Values from experiment

Task: give the experimental result for GdH3.
Answer: density 6.57 g/cm³

Q: What density has been measured for Yb?
A: 7.019 g/cm³.

Q: What density has been measured for TiSi2 (Cmcm, C49)?
A: 3.85 g/cm³.

Q: What density has been measured for MgCrO4(H2O)5 (triclinic)?
A: 1.954 g/cm³.